Experimental results

composition	diffusion coefficient (lab-measured) [cm²/s]
Pb (initial concentration 0.12 at% Ag, for Ag, 558 K)	9.1e-08
Al (for Cu, 770 K)	2.52e-10
Si (annealed in HCl, for Si, 1173 K)	1e-18
V0.375Zr0.075Ti0.55 (main ternary interdiffusion coefficient, Ti solvent-fixed frame, for V, 1073 K)	1.6e-11
Cu0.949In0.051 (polycrystal, for In, 1089 K)	3.4e-09
AgBr (2-4 mol% Cd, for Cd, 622 K)	7e-07
Li7Sn2 (chemical diffusion coefficient (not self-diffusion), maximum within phase's composition range, for Li, 688 K)	7.8e-05
LiNbO3 (for Ti, along c, 1273 K)	9.4e-13
Fe0.9O (polycrystal, for Fe, 1073 K)	1e-07
Ti0.91Cr0.09 (β, partial diffusion coefficient, for Ti, 1258 K)	2.8e-09
La0.6Sr0.4Co0.8Ni0.2O3 (perovskite, tracer, oxygen-nonstoichiometric O3-x, for O, 1173 K)	4e-07
Li0.201WO3 (amorphous, film, chemical diffusion, thermally evaporated film, for Li)	2.6e-11
Ni (for H, 331 K)	4.95e-09
Fe (γ, for Fe, 1243 K)	5.1e-13
SiO2 (amorphous, literature values vary by orders of magnitude with concentration and ambient, for Sb, 1373 K)	9.9e-17
Zn (for Zn, along c, 683.6 K)	1.2e-08
SiO2 (for H, 1773 K)	2.85e-05
Mo (polycrystal, volume diffusion, large-grained, for W, 2223 K)	3.1e-11
Si (approximate value, for Si, 1667 K)	3e-12
GaAs (for Hg, 1373 K)	5e-14
Si (for Ga, 1473 K)	4e-12
Cu2O (tracer self-diffusion, oxygen pressure 0.01 cm Hg, for Cu, 1173 K)	7.7e-09
La0.80Sr0.20CoO3 (tracer D*, 1 atm O2, for O, 1173 K)	1.03e-08
Si (some tabulated values extrapolated from lower temperatures, for In, 1473 K)	7.3e-13